Measured properties

Q: What diffusion coefficient has been measured for Ag0.9567Sn0.0433 (polycrystal, for Ag, 989 K)?
A: 2.48e-10 cm²/s.

Task: give the experimental result for Al (chemical diffusion from 1.88 at.% Si alloy, for Si, 783 K).
Answer: diffusion coefficient 2e-09 cm²/s

Q: What diffusion coefficient has been measured for SiO2 (amorphous, film, for Ga, 1373 K)?
A: 5.2e-11 cm²/s.

Task: give the experimental result for La0.80Sr0.20MnO3 (perovskite, tracer D*, pO2 1 atm, for O, 1173 K).
Answer: diffusion coefficient 1.27e-12 cm²/s

Task: give the experimental result for ZnO (in 700 torr oxygen, for O, 1213 K).
Answer: diffusion coefficient 4.9e-16 cm²/s

Q: What diffusion coefficient has been measured for Ni(OH)2 (for H, 298 K)?
A: 3e-10 cm²/s.

Task: give the experimental result for Si (intrinsic, for Si, 1451 K).
Answer: diffusion coefficient 4.6e-14 cm²/s

Task: give the experimental result for Zr (α, for Fe, 1113 K).
Answer: diffusion coefficient 7e-07 cm²/s

Task: give the experimental result for Fe (Im-3m, bcc, for N, 1173 K).
Answer: diffusion coefficient 2.3e-06 cm²/s

Task: give the experimental result for La2NiO4 (K2NiF4 type, tracer D*, oxygen-excess (4+delta), for O, 973 K).
Answer: diffusion coefficient 3.2e-08 cm²/s

Q: What diffusion coefficient has been measured for Fe (for Ni, 1123 K)?
A: 1.15e-11 cm²/s.

Task: give the experimental result for V (for H, 473 K).
Answer: diffusion coefficient 0.0001 cm²/s

Task: give the experimental result for Al2O3 (sapphire, for O, 1473 K).
Answer: diffusion coefficient 4.2e-20 cm²/s

Q: What diffusion coefficient has been measured for Fe (γ, for H, 1223 K)?
A: 0.00018 cm²/s.

Task: give the experimental result for AgBr (for I, 573 K).
Answer: diffusion coefficient 8e-12 cm²/s

Q: What diffusion coefficient has been measured for Sn (I41/amd, β, for Ag, along c, 423 K)?
A: 3.13e-09 cm²/s.